{"formula": "GdBa2Cu3O6.1 (Gd ordering, nonsuperconducting)", "source": "experimental", "Néel temperature [K]": 2.3}
{"formula": "La2CuO4 (undoped, approximate, Cu spins)", "source": "experimental", "Néel temperature [K]": 300}
{"formula": "Nd0.9Eu0.1CrO3 (Cr sublattice ordering, FC at 100 Oe)", "source": "experimental", "Néel temperature [K]": 224}
{"formula": "TbMnO3 (sinusoidal Mn spin ordering)", "source": "experimental", "Néel temperature [K]": 41}
{"formula": "TbCoO3", "source": "experimental", "Néel temperature [K]": 3.4}
{"formula": "CuInVO5", "source": "experimental", "Néel temperature [K]": 2.7}
{"formula": "YBa2Cu3O6.2 (upper transition, Cu plane spins)", "source": "experimental", "Néel temperature [K]": 400}
{"formula": "Cr0.95Re0.05", "source": "experimental", "Néel temperature [K]": 573}